Measured properties

[experimental] NaAlSi3O8 (low albite, x2 parallel to b, x1 perpendicular to b and c): elastic constant C36 = -9.8 GPa